## K2Mg(SO4)2(H2O)4 (leonite)
Measured results
monoclinic angle β: 95 °

## SnBr4 (monoclinic)
Measured results
monoclinic angle β: 103.92 °

## Ni49.9Mn28.6Ga21.5 (polycrystal, 7M martensite, as-prepared microwire, 263 K)
Measured results
monoclinic angle β: 93.6 °

## KSb5S8 (Pn setting)
Measured results
monoclinic angle β: 91.93 °